Reported measurements

MgCr2O4 | measured | density 4.4 g/cm³
BaFe2O4 (P63/mmc, hexagonal, 298 K) | measured | density 4.78 g/cm³
CaSO4 (anhydrite, 298 K) | measured | density 2.963 g/cm³
GeSe4 (amorphous, bulk glass) | measured | density 4.37 g/cm³
Na2Ca2V10O28(H2O)21 | measured | density 2.34 g/cm³
Cd(OH)2 (298 K) | measured | density 4.8 g/cm³
N2 (solid, solid at melting point, 63.15 K) | measured | density 0.9426 g/cm³
Ag2HgSnSe4 (orthorhombic, calculated from X-ray cell) | measured | density 6.523 g/cm³